Experimental results

Tb2S3 (Pnma, α, lower of two successive transitions, Tb2 site orders) by measurement -> Néel temperature 3.5 K
PrBa2Cu3O6.44 (ceramic, tetragonal, Pr sublattice ordering; Cu sublattice orders near room temperature) by measurement -> Néel temperature 9 K
LaOFeAs (approximate, spin density wave) by measurement -> Néel temperature 140 K
UO2 by measurement -> Néel temperature 30.5 K
Yb2O2S (P-3m1) by measurement -> Néel temperature 3 K
Tb (helical below this temperature) by measurement -> Néel temperature 230 K
MnBr2(H2O)4 (approximate) by measurement -> Néel temperature 2.2 K
CoO (rock-salt) by measurement -> Néel temperature 291 K
Cr0.999Re0.001 by measurement -> Néel temperature 333 K
Tb0.78Tm0.22 by measurement -> Néel temperature 205 K
FeO (wustite, bulk) by measurement -> Néel temperature 185 K
Ca2GaMnO5 (Pnma, brownmillerite) by measurement -> Néel temperature 160 K
FeSO4F (tavorite) by measurement -> Néel temperature 100 K
FeF3 (R-3c, approximate; canted antiferromagnet) by measurement -> Néel temperature 362 K
LuFeO3 (Pnma, orthorhombic perovskite, Pnma) by measurement -> Néel temperature 622 K
TbSb (Fm-3m, NaCl type, approximate value) by measurement -> Néel temperature 15 K
CeIrGe3 (I4mm, BaNiSn3 type, highest of several magnetic transitions) by measurement -> Néel temperature 8.7 K
(NH4)2MnF5 by measurement -> Néel temperature 7.5 K
Mn0.78Zn0.22F2 by measurement -> Néel temperature 48 K
LaFeO3 by measurement -> Néel temperature 750 K
Ag0.5In0.5Cr2S4 by measurement -> Néel temperature 14 K
K2ReBr6 (Fm-3m) by measurement -> Néel temperature 15.3 K
YbRh2Si2 (monoisotopic 174Yb) by measurement -> Néel temperature 0.08 K
TbCu2Ge2 by measurement -> Néel temperature 15 K